Laboratory data

formula & method & isomer shift [mm/s] \\
\hline
NaIO4 (127I, relative to I-, for I) & experiment & 0.69 \\
Sn (bulk tin, against BaSnO3 source at 80 K, for Sn, 80 K) & experiment & 2.59 \\
SnF2 (relative to CaSnO3, for Sn, 85 K) & experiment & 3.49 \\
EuOF (powder, vs EuF3, for Eu, 298 K) & experiment & 0.171 \\
FeS2 (powder, pyrite, relative to alpha-iron; in ore sample, for Fe, 300 K) & experiment & 0.35 \\
K2TeI6 (against 125I/Cu, for Te, 80 K) & experiment & 1.65 \\
TbCo2Fe2B (6i site, relative to alpha-Fe, for Fe, 85 K) & experiment & 0.175 \\
CoTeO4 (against 125I/Cu, for Te, 80 K) & experiment & -0.74 \\